The band gap is 2.85 eV for Bi2O2(BO2(OH)), 1.8 eV for Bi2O2NCN, 0 eV for BiNi and 2.1 eV for Bi2Fe4O9.